When Ta (at 600 nm) is measured, the reflectance is 45 %.